HfO2 (amorphous, film, with Si, HfO2's edge is higher) was studied experimentally, and its size of the conduction band offset equals 1.55 eV. As measured, Ge (with Si) is found to have a size of the conduction band offset of 0.26 eV. As measured, HfO2 (film, with InGaZnO4, HfO2's edge is higher) is found to have a size of the conduction band offset of 2.39 eV. Si (with SiO2, SiO2's edge is higher, 298 K) was studied experimentally, and its size of the conduction band offset equals 3.15 eV. As measured, Si (amorphous gate oxide on Si, with SiO2, SiO2's edge is higher) is found to have a size of the conduction band offset of 3.1 eV. As measured, Si (polycrystalline Si on amorphous SiO2, with SiO2, SiO2's edge is higher) is found to have a size of the conduction band offset of 3.2 eV. As measured, ZrO2 (with Ge) is found to have a size of the conduction band offset of 1.76 eV. As measured, HfO2 (high-k gate stack on Si, with Si, HfO2's edge is higher) is found to have a size of the conduction band offset of 1.48 eV. Al2O3 ((001) face, face is that of the Si substrate, with Si) was studied experimentally, and its size of the conduction band offset equals 2.13 eV. SiO2 (amorphous, film, PEALD SiO2 deposited at 300 °C, with Ga2O3, SiO2's edge is higher) was studied experimentally, and its size of the conduction band offset equals 3.63 eV. As measured, Si3N4 (amorphous, film, with Si, Si3N4's edge is higher) is found to have a size of the conduction band offset of 2 eV. As measured, AlN ((0001) face, InN on AlN(0001), with InN) is found to have a size of the conduction band offset of 4 eV. As measured, InP (with In0.53Ga0.47As, InP's edge is higher, 298 K) is found to have a size of the conduction band offset of 0.23 eV. CdS (amorphous Ge on cleaved CdS, with Ge) was studied experimentally, and its size of the conduction band offset equals 0 eV. InP (with In0.53Ga0.47As) was studied experimentally, and its size of the conduction band offset equals 0.25 eV. ZnO (film, band edges aligned via CdS valence band, with Zn0.85Mg0.15O, Zn0.85Mg0.15O's edge is higher) was studied experimentally, and its size of the conduction band offset equals 0.3 eV. In0.53Ga0.47As (n-N heterojunction, with InP, InP's edge is higher) was studied experimentally, and its size of the conduction band offset equals 0.24 eV. GaN (with AlN, AlN's edge is higher) was studied experimentally, and its size of the conduction band offset equals 2 eV. ZnTe (amorphous Si on cleaved ZnTe, with Si) was studied experimentally, and its size of the conduction band offset equals 0.3 eV. ZnO (film, derived from measured valence offset and band gaps, with ZnS, ZnS's edge is higher, 298 K) was studied experimentally, and its size of the conduction band offset equals 2.15 eV. As measured, InAs (with AlSb, AlSb's edge is higher) is found to have a size of the conduction band offset of 1.27 eV. As measured, Si (approximate value, with SiO2, SiO2's edge is higher) is found to have a size of the conduction band offset of 3.2 eV. As measured, Si (polysilicon gate to oxide barrier, with SiO2, SiO2's edge is higher) is found to have a size of the conduction band offset of 3.1 eV. SiO2 (amorphous, film, with Si, SiO2's edge is higher) was studied experimentally, and its size of the conduction band offset equals 3.25 eV.